Values from experiment

When Al2O3 (ceramic, 99.5% pure, porosity below 1%, 298 to 1273 K) is measured, the linear thermal expansion coefficient is 8.4 10⁻⁶/K.
Researchers measured Re (293 to 2273 K) and found that its linear thermal expansion coefficient is 7.29 10⁻⁶/K.
When Al2Fe (900 K) is measured, the linear thermal expansion coefficient is 18.1 10⁻⁶/K.
Researchers measured WC (P-6m2, α-WC, along a) and found that its linear thermal expansion coefficient is 6.7 10⁻⁶/K.
When BaTiO3 (mean linear coefficient, 193 to 273 K) is measured, the linear thermal expansion coefficient is 5 10⁻⁶/K.
When Ca (500 K) is measured, the linear thermal expansion coefficient is 23.5 10⁻⁶/K.
When SiO2 (low cristobalite, along c, 301 to 491 K) is measured, the linear thermal expansion coefficient is 52.7 10⁻⁶/K.
When MgAl2O4 (ceramic, spinel, 298 to 1273 K) is measured, the linear thermal expansion coefficient is 8.41 10⁻⁶/K.
Researchers measured Cu (electrolytic tough pitch, cold worked, 298 K) and found that its linear thermal expansion coefficient is 17 10⁻⁶/K.
When Cu0.804Zn0.196 (20 wt% Zn) is measured, the linear thermal expansion coefficient is 18.8 10⁻⁶/K.
Researchers measured Mg (along c, 293 to 473 K) and found that its linear thermal expansion coefficient is 27.7 10⁻⁶/K.
Researchers measured Al2TiO5 (273 to 1273 K) and found that its linear thermal expansion coefficient is 2.5 10⁻⁶/K.
When ZnS (P63mc, wurtzite, 298 K) is measured, the linear thermal expansion coefficient is 5 10⁻⁶/K.
Researchers measured Na (bcc, 293 to 313 K) and found that its linear thermal expansion coefficient is 71 10⁻⁶/K.
Researchers measured AlN (ceramic, substrate ceramic, density 3.3 g/cm3) and found that its linear thermal expansion coefficient is 4.6 10⁻⁶/K.
Researchers measured Li (273 to 451 K) and found that its linear thermal expansion coefficient is 51.2 10⁻⁶/K.